Measured properties

- Cs (Im-3m, bcc, limit for highest purity, annealed, 273 K): resistivity (measured) 19 μΩ cm
- Pr (Im-3m, β, bcc (tungsten type), 1093 K): resistivity (measured) 132 μΩ cm
- NiAl (300 K): resistivity (measured) 9.3 μΩ cm
- Zn (at normal temperature, along a): resistivity (measured) 5.83 μΩ cm
- Be (electrical conductivity, 293 K): resistivity (measured) 3.21 μΩ cm
- La (hexagonal close packed, 298 K): resistivity (measured) 56 μΩ cm
- Pb (80.35 K): resistivity (measured) 5.22 μΩ cm
- Cr0.98Pd0.02 (electrical conductivity, 1673 K): resistivity (measured) 119 μΩ cm
- TaN (ε): resistivity (measured) 128 μΩ cm
- MoSi2 (film, approximate, thin film): resistivity (measured) 90 μΩ cm
- Pb (film, electrodeposited from fluoborate solution, 298 K): resistivity (measured) 22.9 μΩ cm
- C8Rb (electrical conductivity, graphite intercalation compound, in the basal plane, 300 K): resistivity (measured) 10 μΩ cm